Reported measurements

SbF3 (Ama2, calculated from X-ray cell) by measurement -> density 4.43 g/cm³
Na2SO4 (293 K) by measurement -> density 2.67 g/cm³
Cd0.5Ni0.5Fe2O4 (Fd-3m, ceramic, spinel, X-ray density, 298 K) by measurement -> density 5.63 g/cm³
MoCl2 (298 K) by measurement -> density 3.714 g/cm³
TaB2 (P6/mmm, AlB2 type, X-ray density) by measurement -> density 12.6 g/cm³
Ca3Cr2(SiO4)3 (uvarovite garnet) by measurement -> density 3.78 g/cm³
Os (P63/mmc, hcp) by measurement -> density 22.6 g/cm³
K2SeO4 (Pnma, phase II, orthorhombic Pnam) by measurement -> density 3.052 g/cm³
BaSO4 (barite) by measurement -> density 4.5 g/cm³
Ni3Pb2S2 (β, shandite) by measurement -> density 8.867 g/cm³
TeO2 (orthorhombic, 273 K) by measurement -> density 5.91 g/cm³
(H3O)2SO4 (C2/c, X-ray density, 83 K) by measurement -> density 1.766 g/cm³
La2Sb (I4/mmm, 298 K) by measurement -> density 6.87 g/cm³
SrCrO4 (monoclinic, 288 K) by measurement -> density 3.9 g/cm³
Sb (rhombic) by measurement -> density 6.62 g/cm³
Nd3Ga5O12 (Ia-3d, garnet) by measurement -> density 6.57 g/cm³
BaO2(H2O2)2 (α) by measurement -> density 3.57 g/cm³
W2C (specific gravity relative to water, 298 K) by measurement -> density 17.2 g/cm³
AcOF (Fm-3m, CaF2 type, X-ray density from lattice constants) by measurement -> density 8.28 g/cm³
SrPdF4 (I4/mcm, KBrF4 type) by measurement -> density 4.97 g/cm³
Al (specific gravity, 293 K) by measurement -> density 2.7 g/cm³
Mg3Si2O5(OH)4 (Cm, antigorite) by measurement -> density 2.6 g/cm³
Mg2SiO4 (forsterite) by measurement -> density 3.16 g/cm³
CaNaAlSi2O7 (P-421m, melilite) by measurement -> density 2.91 g/cm³